Reported measurements

As measured, Ag0.22In0.22Zn1.56S2 (solid solution of AgInS2 and ZnS) is found to have a band gap of 2.3 eV.

PbTe (altaite) was studied experimentally, and its band gap equals 0.28 eV.

VOCl (Pmmn, bulk) was studied experimentally, and its band gap equals 2.0 eV.

As measured, KGaGe1.37Sn0.63S6 (tetragonal) is found to have a band gap of 3.5 eV.